Measured properties

composition & method & refractive index \\
\hline
ZrO2 (film, at 550 nm, deposited on substrate at 200 C) & experiment & 2.05 \\